{"formula": "Be13Zr (298 K)", "source": "measured", "density [g/cm³]": 2.73}
{"formula": "N2 (solid, solid nitrogen, cryogenic)", "source": "measured", "density [g/cm³]": 1.026}
{"formula": "Cs4Si4(NH3)7 (P-1)", "source": "measured", "density [g/cm³]": 2.49}
{"formula": "AgFe2S3 (argentopyrite)", "source": "measured", "density [g/cm³]": 4.25}